For Cd0.9Zn0.1Te, the band gap is approximately 1.57 eV.

Bi₃Te has no band gap: it is a metal.

Cd(InTe₂)₂ is a semiconductor. Its band gap is around 1.15 eV.

Silver gallium telluride (AgGaTe₂) has a band gap of approximately 1.32 eV.